Laboratory data

Q: What density has been measured for Ca3Al2Si3O12 (grossular)?
A: 3.5 g/cm³.

Q: What density has been measured for RbOH (orthorhombic, 298 K)?
A: 3.2 g/cm³.

Q: What density has been measured for Sm2Te3 (orthorhombic)?
A: 7.3 g/cm³.

Task: give the experimental result for Dy (298 K).
Answer: density 8.6 g/cm³

Q: What density has been measured for Rb8Th(MoO4)6 (monoclinic)?
A: 4.4 g/cm³.

Q: What density has been measured for Na5Al3F14 (P4/mnc, chiolite, X-ray density)?
A: 3 g/cm³.

Q: What density has been measured for LiFePO4 (Pnma, olivine, theoretical (crystal) density)?
A: 3.6 g/cm³.

Q: What density has been measured for BaS4(H2O)2 (orthorhombic, 293 K)?
A: 3 g/cm³.

Q: What density has been measured for MgAl2(PO4)2(OH)2 (P21/c, lazulite)?
A: 3.1 g/cm³.

Q: What density has been measured for Al2SiO4F2 (topaz, white/blue variety)?
A: 3.6 g/cm³.

Q: What density has been measured for Gd3Sc2Ga3O12 (Ia-3d, garnet, undoped)?
A: 6.5 g/cm³.

Task: give the experimental result for CdO.
Answer: density 8.2 g/cm³

Task: give the experimental result for Ca3Fe4(AsO4)4(OH)4(H2O)4 (arseniosiderite).
Answer: density 3.6 g/cm³

Q: What density has been measured for WAl4?
A: 6 g/cm³.

Task: give the experimental result for SiO2 (β-cristobalite).
Answer: density 2.2 g/cm³

Task: give the experimental result for TlCl (cubic).
Answer: density 7 g/cm³

Task: give the experimental result for FeWO4 (P2/c, ferberite).
Answer: density 7.6 g/cm³

Q: What density has been measured for SnPS2.86Se0.14 (monoclinic, calculated from lattice parameters)?
A: 3.6 g/cm³.

Q: What density has been measured for Ca3V10O28(H2O)16 (pascoite)?
A: 2.5 g/cm³.

Q: What density has been measured for KAlSiO4 (kaliophilite)?
A: 2.5 g/cm³.

Q: What density has been measured for RbCl (Fm-3m, halite type)?
A: 2.8 g/cm³.

Q: What density has been measured for Cu7.33Pb1.33Bi11.33S22 (padĕraite, calculated from X-ray cell)?
A: 6.7 g/cm³.

Task: give the experimental result for ZnCl2 (I-42d, α).
Answer: density 2.9 g/cm³

Task: give the experimental result for BeAl2O4 (chrysoberyl, synthetic alexandrite, Cr-doped).
Answer: density 3.7 g/cm³